As measured, Si (300 K) is found to have a linear thermal expansion coefficient of 2.526 10⁻⁶/K.